Reported measurements

According to lab measurements, Mg0.23Zn0.77O (P63mc, film, wurtzite, direct, on quartz substrate, transmission, 298 K) has an optical gap of 3.7 eV.
According to lab measurements, CdS (film, In-doped, spray-deposited at 355 C) has an optical gap of 2.4 eV.
In the laboratory, GaAs (film, direct, polycrystalline pulse-electrodeposited film) shows an optical gap of 1.4 eV.
In the laboratory, ZnO (film, nanostructured hydrothermal film on seeded glass, UV-visible absorption) shows an optical gap of 3.3 eV.
According to lab measurements, Ge0.07GaN (P63mc, film, 2.1e+17 carriers per cm³, wurtzite, direct, n-type, sputtered at 200 C, 120 W, UV-Vis absorption, 298 K) has an optical gap of 3.1 eV.
In the laboratory, CuIn3Se5 (film, ordered vacancy compound, optical transmission) shows an optical gap of 1.2 eV.
In the laboratory, As2SeTe2 (amorphous, optical absorption edge) shows an optical gap of 0.9 eV.
In the laboratory, Si0.7Ge0.3 (amorphous, film, hydrogenated (a-Si1-xGex:H), glow discharge) shows an optical gap of 1.6 eV.
According to lab measurements, As2Se3 (amorphous, approximate) has an optical gap of 1.8 eV.
In the laboratory, P (amorphous, film, sputtered, annealed, 300 K) shows an optical gap of 1.7 eV.
According to lab measurements, Al0.67W0.33O1.995 (amorphous, film, metal ratio given, oxygen content from full oxidation) has an optical gap of 3.9 eV.
In the laboratory, AgI (film, α, absorption edge, approximate, optical absorption, 434 K) shows an optical gap of 2.5 eV.
In the laboratory, CuInSe2 (film, selenised metal precursor film) shows an optical gap of 0.9 eV.
According to lab measurements, TiO2 (I41/amd, anatase, bulk material) has an optical gap of 3.2 eV.
In the laboratory, SrTi0.995Ir0.005O3 (powder, 0.5% dopant, visible absorption edge involving dopant levels in the gap, not the host gap, diffuse reflectance) shows an optical gap of 2.3 eV.
According to lab measurements, EuS (Fm-3m, rocksalt, 4f7 to 5d conduction band, reflectivity, 298 K) has an optical gap of 1.6 eV.
In the laboratory, As2Se2Te (amorphous, optical absorption edge) shows an optical gap of 1.0 eV.
In the laboratory, Fe10Ti10O35 shows an optical gap of 2.5 eV.
In the laboratory, CuInS2 (film, evaporated, annealed in sulfur vapour at 200 C) shows an optical gap of 1.5 eV.
In the laboratory, ZnO (film, spray pyrolysis film, optical transmission) shows an optical gap of 3.3 eV.
According to lab measurements, LiCl (optical, 300 K) has an optical gap of 10.0 eV.
In the laboratory, SnO2 (film, direct-allowed plot, 373 nm film on quartz, UV-VIS Tauc plot) shows an optical gap of 3.6 eV.
In the laboratory, BN (film, CVD from boron halide, thinner than 1000 A, on quartz) shows an optical gap of 5.8 eV.
In the laboratory, TiO2 (amorphous, indirect transition) shows an optical gap of 3.0 eV.